Researchers measured Ba0.6K0.4BiO3 (cubic perovskite) and found that its superconducting temperature is 32 K.

Researchers measured Ti0.74Zr0.07Nb0.19 (cast, deformed, annealed 0.5 h at 900 C, deformed again) and found that its superconducting temperature is 6.6 K.

Researchers measured K2RbC60 (fcc) and found that its superconducting temperature is 22 K.

Researchers measured Nb3Sn (film, 5000 A thick film) and found that its superconducting temperature is 18 K.

When UPd2Al3 is measured, the superconducting temperature is 1.8 K.

Researchers measured Bi1.80Pb0.38Sr2.01CuO6 (underdoped, oxygen content 6-delta) and found that its superconducting temperature is 18 K.

When TaH0.12 (body-centred cubic) is measured, the superconducting temperature is 2.81 K.

Researchers measured B2Ir3La (P6/mmm, CaCu5 type (hP6)) and found that its superconducting temperature is 1.65 K.